{"formula": "Al2O3 (R-3c, sapphire, 298 K)", "source": "measured", "thermal conductivity [W/(m K)]": 38}
{"formula": "B4C (ceramic, approximate, bulk density 2.41 g/cm3, 293 K)", "source": "measured", "thermal conductivity [W/(m K)]": 26.3}
{"formula": "Au (bulk, 298 K)", "source": "measured", "thermal conductivity [W/(m K)]": 311}
{"formula": "Sr (600 K)", "source": "measured", "thermal conductivity [W/(m K)]": 28}
{"formula": "SnSe (Pnma, lattice part, near-stoichiometric crystal, 773 K)", "source": "measured", "thermal conductivity [W/(m K)]": 0.6}
{"formula": "SiO2 (α-quartz, in the basal plane, 400 K)", "source": "measured", "thermal conductivity [W/(m K)]": 5}
{"formula": "Au (473 K)", "source": "measured", "thermal conductivity [W/(m K)]": 311}
{"formula": "Ba(N3)2 (polycrystal, pressed pellet, density 2.75 g/cm3, 353 K)", "source": "measured", "thermal conductivity [W/(m K)]": 0.46}
{"formula": "PbTe (lattice part, approximate, 298 K)", "source": "measured", "thermal conductivity [W/(m K)]": 2}
{"formula": "N2 (solid, at the triple point, 63.15 K)", "source": "measured", "thermal conductivity [W/(m K)]": 0.19}
{"formula": "Re (273 K)", "source": "measured", "thermal conductivity [W/(m K)]": 49}
{"formula": "SiO2 (α-quartz, along c, 194 K)", "source": "measured", "thermal conductivity [W/(m K)]": 20}
{"formula": "ZnSe", "source": "measured", "thermal conductivity [W/(m K)]": 18}
{"formula": "TiN (ceramic, 400 K)", "source": "measured", "thermal conductivity [W/(m K)]": 24}
{"formula": "B (1200 K)", "source": "measured", "thermal conductivity [W/(m K)]": 5.2}
{"formula": "Al2O3 (amorphous, film, thin film on silicon, one of two values reported)", "source": "measured", "thermal conductivity [W/(m K)]": 1.8}
{"formula": "Bi2Te3 (bulk)", "source": "measured", "thermal conductivity [W/(m K)]": 2}
{"formula": "MnB2", "source": "measured", "thermal conductivity [W/(m K)]": 10.2}
{"formula": "AlN (ceramic, sintered 96 h at 1900 C with Y2O3, grain boundary phase eliminated, 0.04 wt% O, 293 K)", "source": "measured", "thermal conductivity [W/(m K)]": 266}
{"formula": "Cd (293 K)", "source": "measured", "thermal conductivity [W/(m K)]": 100}
{"formula": "Al (672 K)", "source": "measured", "thermal conductivity [W/(m K)]": 227}
{"formula": "Bi0.5Sb1.5Te3 (polycrystal, lattice part, liquid-phase compacted with dense dislocation arrays, 320 K)", "source": "measured", "thermal conductivity [W/(m K)]": 0.33}
{"formula": "KCl (80 K)", "source": "measured", "thermal conductivity [W/(m K)]": 35}
{"formula": "SiC (ceramic, probably with about 2 wt% BeO additive, 298 K)", "source": "measured", "thermal conductivity [W/(m K)]": 270}
{"formula": "Zn (high purity, 293 K)", "source": "measured", "thermal conductivity [W/(m K)]": 116}
{"formula": "Sn (298 K)", "source": "measured", "thermal conductivity [W/(m K)]": 60.7}
{"formula": "Fe (Armco iron, 99.75% pure, 100 K)", "source": "measured", "thermal conductivity [W/(m K)]": 95.6}
{"formula": "Al2O3 (ceramic, commercial substrate ceramic)", "source": "measured", "thermal conductivity [W/(m K)]": 29}
{"formula": "CaO (ceramic, 673 K)", "source": "measured", "thermal conductivity [W/(m K)]": 9.2}
{"formula": "Ni (99.9% pure, 873 K)", "source": "measured", "thermal conductivity [W/(m K)]": 55}
{"formula": "Si0.8Ge0.2 (diamond-type, 298 K)", "source": "measured", "thermal conductivity [W/(m K)]": 4}
{"formula": "CuI (F-43m, sphalerite, 300 K)", "source": "measured", "thermal conductivity [W/(m K)]": 1.6}